Experimental results

formula & method & electron mobility [cm²/(V s)] \\
\hline
InSb (high purity, lattice-scattering limited, 300 K) & experiment & 100000 \\
GaAs (intrinsic, low impurity concentration, 500 K) & experiment & 3200 \\
Ga2Te3 (defect zinc blende) & experiment & 50 \\
In2O3 (film, 7.4e+20 carriers per cm³, oxygen-deficient InxOy doped with 2 at.% Sn, spray-deposited) & experiment & 16 \\
ZnSnN2 (film, 5.5e+17 carriers per cm³, nanocrystalline, annealed at 300 C in Ar) & experiment & 0.998 \\
PbSe (cubic, 300 K) & experiment & 1200 \\
Si (intrinsic (lattice) mobility, drift, 298 K) & experiment & 1500 \\
SiC (P63mc, 6H, in the basal plane, 298 K) & experiment & 450 \\
Si (low-field, impurity density 4e13 cm-3, drift, 8 K) & experiment & 130000 \\
ZnSe (1e+16 carriers per cm³, undoped, Zn-fired, average over range, Hall, 300 to 523 K) & experiment & 260 \\
GaN (bulk) & experiment & 1300 \\
ZnO (P63mc, film, 6.3e+20 carriers per cm³, wurtzite, Al-doped, reactively sputtered at 300 C on glass, Hall) & experiment & 25 \\
C (diamond, 298 K) & experiment & 2000 \\
GaAs (film, 1e+14 carriers per cm³, undoped, OMVPE grown, Hall, 77 K) & experiment & 88000 \\
ZnO (P63mc, wurtzite, 300 K) & experiment & 180 \\
La0.1Co4Sb12 (2.3e+20 carriers per cm³, filled skutterudite, nominal filling, 4.9% void occupancy found) & experiment & 14.2 \\
ZnO (bulk, approximate value, Hall) & experiment & 230 \\
PbTe (rock salt, 300 K) & experiment & 2100 \\
Ge (typical bulk value, 298 K) & experiment & 3800 \\
CdS (purest available material, drift, 300 K) & experiment & 340 \\
C (7.4e+18 carriers per cm³, graphite, majority carriers, natural single crystal, in the basal plane, 300 K) & experiment & 10900 \\
SnO2 (film, 5e+20 carriers per cm³, F-doped, CVD film) & experiment & 20 \\
CdS (P63mc, wurtzite) & experiment & 200 \\
Mg2Sn0.749Ge0.176Si0.06Sb0.015 (polycrystal, 1.9e+20 carriers per cm³, n-type, Sb-doped, hot-pressed, Hall) & experiment & 68.2 \\
ZnTe (ZnS type) & experiment & 300 \\
Mg2Si (polycrystal, 1.6e+20 carriers per cm³, n-type, 0.5 at% Sb doped, sintered, Hall) & experiment & 88.7 \\
Ga0.47In0.53As (film, 8e+13 carriers per cm³, undoped epitaxial layer, lattice matched on InP, Hall, 300 K) & experiment & 12000 \\
In2O3 (film, approximate, crystalline film deposited at room temperature by PLD, Hall, 298 K) & experiment & 34 \\
Ga0.28Al0.72Sb (polycrystal, n-type, Te-doped, apparent mobility, Hall, 300 K) & experiment & 30 \\
GaP (300 K) & experiment & 175 \\
GaAs (6e+15 carriers per cm³, n-type, undoped, grown by liquid epitaxy, 300 K) & experiment & 6700 \\
Ga2O3 (C2/m, film, 6.8e+19 carriers per cm³, β, Si-doped, MBE on (010) Ga2O3) & experiment & 81 \\